formula	Young's modulus (experimental) [GPa]
Cu2Sb (intermetallic grain in 70Bi-20Sb-10Cu solder)	101
Mo (bcc, 1273 K)	270
SN (uncertainty 50%, along perpendicular to b)	1.4
Cu (polycrystal, drawn, 98.82% Cu)	122.94
Al2O3 (whisker, along its axis)	430
Al2O3 (rhombohedral)	360
Mo	344.8
Ni (thick substrate, 298 K)	181